composition & method & superconducting temperature [K] \\
\hline
PrRu4Sb12 (Im-3, filled skutterudite) & experiment & 1.1 \\
Hf0.5Zr0.5V2 (Laves phase) & experiment & 10 \\
YBa2Cu3O7 (ceramic, sintered, about 90% dense; oxygen content 7-x) & experiment & 92 \\
Tl (hexagonal) & experiment & 2.4 \\
LuMo6S8 (R-3, Chevrel phase, rhombohedral) & experiment & 2 \\
YBa2Cu3O7 (film, zero resistance, co-evaporated with BaF2 and post-annealed) & experiment & 90 \\
V (Im-3m, A2) & experiment & 5.3 \\
W3Re (Pm-3n, film, A15, highest reported, composition may deviate from 3:1) & experiment & 11 \\
Tl2Ba2Ca2Cu3O10 (film, c-axis oriented polycrystalline film, approximate Tc0) & experiment & 116 \\
Ti0.2V0.8 (bcc) & experiment & 7.8 \\
La1.75Bi0.05Sr0.2CuO4 (tetragonal, midpoint, annealed in air, oxygen content nominal (4-y)) & experiment & 41 \\
Mo3Ge (Pm-3n, A-15) & experiment & 1.5 \\
MgB2 (film, on r-plane sapphire) & experiment & 38 \\
Nb3Sn (A15) & experiment & 18 \\
Sn (film, 1 micron thick film) & experiment & 3.9 \\
SrNi2Ge2 (I4/mmm, polycrystal, ThCr2Si2 type, resistive transition midpoint) & experiment & 0.87 \\